composition & method & density [g/cm³] \\
\hline
Sb2Te3 (387 K) & experiment & 6.403 \\
Al2Si4O10(OH)2 (P-1, pyrophyllite-1A) & experiment & 2.9 \\
Al6Si2O13 (mullite, orthorhombic, 298 K) & experiment & 3.166 \\
Mg3B2O6 (Pnnm, kotoite) & experiment & 3.04 \\
U2O5 (β, hexagonal) & experiment & 10.76 \\
V (specific gravity relative to water, 293 K) & experiment & 5.96 \\
Cu0.70TiS2 (R-3m, AgCrSe2 (h.t.) type) & experiment & 4.04 \\
Pb7Sb12S25 (P-1, robinsonite) & experiment & 5.4 \\
SiC (whisker) & experiment & 3.15 \\
Ce (Im-3m, δ (bcc), high-temperature phase, stable above 730 C) & experiment & 6.67 \\
FeAl2(PO4)2(OH)2(H2O)6 (vauxite) & experiment & 2.39 \\
EuSi2 (I41/amd, α-ThSi2 type, high-pressure high-temperature synthesised form) & experiment & 5.47 \\
SiO2 (tridymite, approximate, theoretical density) & experiment & 2.3 \\
Be2SiO4 (phenakite, V-doped) & experiment & 3 \\
Ni (99.6% purity) & experiment & 8.9 \\
Cu3TbS3 (P-3, trigonal) & experiment & 5.9 \\
Cu3ScSe3 (P-3, trigonal) & experiment & 6.5 \\
Re (initial density of shock-test sample) & experiment & 21.021 \\
MnCl2 (scacchite) & experiment & 3 \\
Pt3In (yixunite) & experiment & 18.33 \\
NH4F (solid) & experiment & 1.01 \\
FeBr3 (hexagonal) & experiment & 4.5 \\
Al4Si4O10(OH)8 (kaolin, triclinic, specific gravity of mineral) & experiment & 2.6 \\
Mn5(AsO4)2(OH)4 (arsenoclasite, calculated from the X-ray cell) & experiment & 4.27 \\
Pt0.823Ru0.177 & experiment & 19.8 \\
Ca(B(OH)4)2(H2O)2 (P2/c, hexahydroborite, calculated from X-ray cell) & experiment & 1.88 \\
Bi (at STP) & experiment & 9.747 \\
LiAlSi2O6 (spodumene, monoclinic, relative density of natural mineral) & experiment & 3.2 \\
Cd4HgS5 (orthorhombic, calculated from X-ray cell) & experiment & 5.492 \\
Ni3B (orthorhombic, theoretical density) & experiment & 8.2 \\
Gd3Ga5O12 (Nd,Cr-codoped) & experiment & 7.042 \\
Sr(NO2)2 & experiment & 2.87 \\